Band gap
- FeBe2: 0 eV
- RuBe2: 0 eV
- beryllium selenide (BeSe): 4.2 eV
- NbBe12: 0 eV